Task: give the experimental result for Pd (heat of sublimation at 25 C, 298 K).
Answer: cohesive energy 377 kJ/mol

Task: give the experimental result for Er (standard enthalpy of atomization, 298 K).
Answer: cohesive energy 317 kJ/mol

Task: give the experimental result for Dy.
Answer: cohesive energy 294 kJ/mol

Task: give the experimental result for Cu (standard enthalpy of atomization at 298 K, 298 K).
Answer: cohesive energy 339 kJ/mol

Q: What cohesive energy has been measured for Sn (enthalpy of atomization)?
A: 301 kJ/mol.

Q: What cohesive energy has been measured for Rh (enthalpy of atomisation at 298 K, 298 K)?
A: 556 kJ/mol.

Q: What cohesive energy has been measured for Nb (Im-3m, bcc)?
A: 720 kJ/mol.

Task: give the experimental result for P.
Answer: cohesive energy 332 kJ/mol

Task: give the experimental result for Na (atomization enthalpy at 298 K, 298 K).
Answer: cohesive energy 107 kJ/mol

Task: give the experimental result for Ti (sublimation enthalpy to monatomic gas at 298 K, 298 K).
Answer: cohesive energy 470 kJ/mol

Task: give the experimental result for In (enthalpy of atomisation of the solid metal).
Answer: cohesive energy 244 kJ/mol

Q: What cohesive energy has been measured for Na (energy of sublimation)?
A: 109 kJ/mol.